Fe2SiO4 (Pnma, olivine) by measurement -> Néel temperature 64.9 K